Al2O3 (ceramic, 99% pure, 673 K) was studied experimentally, and its thermal conductivity equals 0.11 W/(cm K). Ti (323 K) was studied experimentally, and its thermal conductivity equals 0.154 W/(cm K).